For mercury chromium selenide, the gap is about 0.84 eV. Hafnium disilicide is metallic, so its gap is 0 eV.